Pr5Si4 | experimental | density 5.829 g/cm³
Sr(Fe0.33Nb0.67)O3 (perovskite-type) | experimental | density 5.593 g/cm³
MgAl2O4 (spinel) | experimental | density 3.61 g/cm³
Fe (specific gravity, water at 0 C = 1) | experimental | density 7.84 g/cm³
Rb2ZnSn2S6 (monoclinic, X-ray density) | experimental | density 3.569 g/cm³
Cu2ZnSnS4 (I-4, kesterite, 300 K) | experimental | density 4.564 g/cm³
TaN (hexagonal, directly measured, not X-ray density) | experimental | density 14.1 g/cm³
CaSiO3 (wollastonite, triclinic) | experimental | density 2.905 g/cm³
Cs2GeF6 (Fm-3m, I1_1) | experimental | density 4.1 g/cm³
CdCe2S4 (I-43d, Th3P4 type, directly measured) | experimental | density 5.24 g/cm³
K2WO4(H2O)2 | experimental | density 3.11 g/cm³
KAlSiO4 (kaliophilite, synthetic, 298 K) | experimental | density 2.641 g/cm³
Ca5Pb9MnSi9O33 (ganomalite, calculated from unit cell) | experimental | density 5.69 g/cm³
Ce (specific gravity at 60/60 F) | experimental | density 6.9 g/cm³
PdPu (Pnma, FeB type, X-ray density) | experimental | density 12.65 g/cm³
CeSI (R-3m, β) | experimental | density 4.8 g/cm³
PbTeO3 (plumbotellurite) | experimental | density 7.2 g/cm³
Fe2P | experimental | density 6.77 g/cm³
Mg (printed as relative density) | experimental | density 1.7 g/cm³
Ca2MnO3.8F0.2 (I4/mmm, powder, K2NiF4 type, from measured lattice constants, 298 K) | experimental | density 4.027 g/cm³
NH4H2PO4 (298 K) | experimental | density 1.803 g/cm³
UHg4 | experimental | density 14.5 g/cm³
B2S3 (P21/c, monoclinic) | experimental | density 1.93 g/cm³
BaSO4 | experimental | density 4.476 g/cm³